As measured, TlBr (Pm-3m, CsCl type) is found to have a melting point of 462 °C.
As measured, Co(NO)2Br is found to have a melting point of 116 °C.
As measured, CsCl (α) is found to have a melting point of 642 °C.
As measured, Mn0.5Zn0.5F2 (P42/mnm, rutile) is found to have a melting point of 897 °C.
ZrCl4 (above sublimation point, under pressure) was studied experimentally, and its melting point equals 437 °C.
As measured, CoSi2 is found to have a melting point of 1300 °C.
As measured, V is found to have a melting point of 1930 °C.
As measured, Pt3Al (congruent) is found to have a melting point of 1560 °C.